- CrSi2 (experimental, not X-ray density, 298 K): density (measured) 4.93 g/cm³
- Cu(BrO3)2(H2O)6: density (measured) 2.58 g/cm³
- PbSO4 (anglesite, specific gravity, natural gem crystal): density (measured) 6.35 g/cm³
- PbCO3 (cerussite): density (measured) 6.583 g/cm³
- Ba2YCu3O6.07 (P4/mmm, tetragonal, calculated from unit cell, 298 K): density (measured) 6.14 g/cm³
- PdP2 (C2/c, monoclinic, X-ray density): density (measured) 5.631 g/cm³
- Na4Al2Si6O17(H2O) (ussingite, calculated from X-ray cell): density (measured) 2.53 g/cm³
- As (γ (yellow), listed as specific gravity): density (measured) 2 g/cm³
- Ca4Mg(AsB6O11(OH)6)2(H2O)14 (P21/c, teruggite, measured specific gravity): density (measured) 2.2 g/cm³
- Pb(UO2)2V2O8(H2O)5 (curienite): density (measured) 4.88 g/cm³
- Th (ccp): density (measured) 11.72 g/cm³
- Bi2Te3 (tellurobismuthite, 298 K): density (measured) 7.862 g/cm³